Values from experiment

As measured, SiO2 (amorphous, fused silica, mean value) is found to have a linear thermal expansion coefficient of 0.5 10⁻⁶/K. As measured, Mo (293 to 1273 K) is found to have a linear thermal expansion coefficient of 6.2 10⁻⁶/K. As measured, KBr (cubic, 75 K) is found to have a linear thermal expansion coefficient of 25 10⁻⁶/K. GaAs (1000 K) was studied experimentally, and its linear thermal expansion coefficient equals 7.3 10⁻⁶/K. As measured, LiH (298 K) is found to have a linear thermal expansion coefficient of 35.2 10⁻⁶/K. As measured, Ni (143 to 693 K) is found to have a linear thermal expansion coefficient of 13.2 10⁻⁶/K. As measured, Bi (293 K) is found to have a linear thermal expansion coefficient of 14 10⁻⁶/K. Fe (Im-3m, α, bcc, 273 to 373 K) was studied experimentally, and its linear thermal expansion coefficient equals 11 10⁻⁶/K. As measured, YBa2Cu3O7 (ceramic, 65% dense, in air, from fit to data, oxygen content falls to 6.97 on heating, 298 to 700 K) is found to have a linear thermal expansion coefficient of 15.91 10⁻⁶/K. As measured, Mg0.26Fe1.74SiO4 (olivine, natural sample, along c, 293 to 873 K) is found to have a linear thermal expansion coefficient of 13.9 10⁻⁶/K. C (Fd-3m, diamond, 173 K) was studied experimentally, and its linear thermal expansion coefficient equals 0.4 10⁻⁶/K. As measured, Hg (solid, in the basal plane) is found to have a linear thermal expansion coefficient of 37.5 10⁻⁶/K.